Laboratory data

According to lab measurements, Pd0.47Cu0.53 (atomically ordered, cold worked then heated at 300 C) has a resistivity of 3.5 μΩ cm.
According to lab measurements, Ag (printed as electrical conductivity, 293 K) has a resistivity of 1.63 μΩ cm.